Experimental results

composition & method & linear thermal expansion coefficient [10⁻⁶/K] \\
\hline
Sn (in the basal plane, 78 to 293 K) & experiment & 14.1 \\
NiAl (773 K) & experiment & 14.6 \\